According to lab measurements, ZnS (P63mc, wurtzite, 300 K) has a density of 4.11 g/cm³. According to lab measurements, Sm0.58Y0.42S has a density of 5.82 g/cm³. According to lab measurements, MnAs (hexagonal) has a density of 6.18 g/cm³. In the laboratory, La (Fm-3m, fcc, 293 K) shows a density of 6.15 g/cm³.